{"formula": "NbN (hexagonal)", "source": "experimental", "unit cell": "a = 2.958 Å, c = 11.272 Å"}
{"formula": "MnWO4 (huebnerite)", "source": "experimental", "unit cell": "b = 5.759 Å, c = 4.997 Å"}